{"formula": "GaAs (r41, unclamped)", "source": "measured", "Pockels coefficient [pm/V]": -1.17}